Measured properties

By experiment, one obtains for AlN (ceramic, near-full-density sintered or hot-pressed) a Poisson's ratio of 0.24. Measurements on Ge (cubic) yield a Poisson's ratio of 0.278. Measurements on KCl yield a Poisson's ratio of 0.29. By experiment, one obtains for Mg2Al4Si5O18 (cordierite) a Poisson's ratio of 0.3. Measurements on Ag (drawn, annealed) yield a Poisson's ratio of 0.37. Measurements on BN (cubic (β)) yield a Poisson's ratio of 0.15. Measurements on SrCl2 (Fm-3m, fluorite, Hill average of single-crystal constants, 300 K) yield a Poisson's ratio of 0.313. By experiment, one obtains for MgAl2O4 (isotropic, derived from measured elastic moduli, 700 K) a Poisson's ratio of 0.278. By experiment, one obtains for NaAlSi3O8 (albite) a Poisson's ratio of 0.252. By experiment, one obtains for C (Fd-3m, polycrystal, diamond, CVD) a Poisson's ratio of 0.069. By experiment, one obtains for Ho2O3 (293 K) a Poisson's ratio of 0.29. Measurements on W (from cubic elastic compliances, -s12/s11, along [100]) yield a Poisson's ratio of 0.28. By experiment, one obtains for Pr a Poisson's ratio of 0.281. By experiment, one obtains for Th (induction melted, 298 K) a Poisson's ratio of 0.27. Measurements on Ag (hard drawn, 293 K) yield a Poisson's ratio of 0.39. By experiment, one obtains for KBr (Fm-3m, rock salt, Hill average of single-crystal constants, 300 K) a Poisson's ratio of 0.276. By experiment, one obtains for Si (polycrystal, isotropic aggregate, averaged from measured single-crystal elastic constants, 300 K) a Poisson's ratio of 0.223. By experiment, one obtains for Dy a Poisson's ratio of 0.247. Measurements on Ti (polycrystal, commercially pure, as cast, 298 K) yield a Poisson's ratio of 0.34. By experiment, one obtains for Ni a Poisson's ratio of 0.312. Measurements on Li (quasi-isotropic, 298 K) yield a Poisson's ratio of 0.3734.